## Ni (fcc, for D, 125 to 160 K)
Experimental results
activation energy of diffusion: 0.395 eV

## SiC (for B)
Experimental results
activation energy of diffusion: 5.6 eV

## Cu2S (for Ag)
Experimental results
activation energy of diffusion: 0.1982 eV

## KCl (vacancy-pair contribution only, for Cl)
Experimental results
activation energy of diffusion: 2.62 eV

## Au0.8Ni0.2 (for Au, 1068 to 1223 K)
Experimental results
activation energy of diffusion: 1.7432 eV

## Zr (P63/mmc, α, dilute, for D, 373 to 498 K)
Experimental results
activation energy of diffusion: 0.495 eV

## Si (intrinsic, singly negative vacancy term, for As)
Experimental results
activation energy of diffusion: 4.05 eV

## Nb (for Fe, 1663 to 2168 K)
Experimental results
activation energy of diffusion: 3.05 eV

## Fe (dilute, paramagnetic range below 911 C, for S, 1033 to 1184 K)
Experimental results
activation energy of diffusion: 2.1645 eV

## PbTe (Te-rich crystal, for Pb, 793 to 1002 K)
Experimental results
activation energy of diffusion: 2.65 eV

## Ti (hcp, for C)
Experimental results
activation energy of diffusion: 1.8863 eV

## Ti (α, for H, 883 to 1173 K)
Experimental results
activation energy of diffusion: 0.64 eV